Reported measurements

ZrH1.85 (polycrystal, 673 K) was studied experimentally, and its linear thermal expansion coefficient equals 12.8 10⁻⁶/K. As measured, SiC (F-43m, polycrystal, beta, CVD, 298 K) is found to have a linear thermal expansion coefficient of 2.4 10⁻⁶/K.